Laboratory data

Researchers measured (NaAlSiO4)6(NaNO3)1.86(H2O)1.44 (P3, powder, cancrinite) and found that its unit cell is a = 12.67 Å, c = 5.19 Å.
Researchers measured LuFeO3 (orthorhombic) and found that its unit cell is a = 5.21 Å, b = 5.55 Å, c = 7.57 Å.